Reported measurements

Experiment gives Gd (hexagonal) a shear modulus of 22 GPa.
Experiments find that Au (298 K) has a shear modulus of 27 GPa.
Experiments find that VC0.87 (used for 600 C calculation) has a shear modulus of 160 GPa.
Experiments find that Sc has a shear modulus of 30 GPa.
Experiments find that Cd (P63/mmc, hcp) has a shear modulus of 24 GPa.
Experiments find that Mo (polycrystal, 293 K) has a shear modulus of 125 GPa.
Experiment gives HfC (300 K) a shear modulus of 193 GPa.
Experiment gives Pd a shear modulus of 48 GPa.
Experiment gives Mg (polycrystal, hexagonal) a shear modulus of 18 GPa.
Experiments find that Be (298 K) has a shear modulus of 138 GPa.
Experiment gives Al67Zr25Fe8 (Pm-3m, L1_2) a shear modulus of 68 GPa.